According to lab measurements, Ge (at 1 MHz, 77 K) has a static permittivity of 15.8.

According to lab measurements, Ba0.8Sr0.2TiO3 (ceramic, tetragonal, 298 K) has a static permittivity of 830.

According to lab measurements, BaTiO3 (ceramic, at 1 kHz) has a static permittivity of 1700.

According to lab measurements, LiF has a static permittivity of 8.81.

According to lab measurements, BN (cubic) has a static permittivity of 6.5.

According to lab measurements, InP (300 K) has a static permittivity of 12.56.

In the laboratory, HfO2 shows a static permittivity of 20.

According to lab measurements, BeO (298 K) has a static permittivity of 6.5.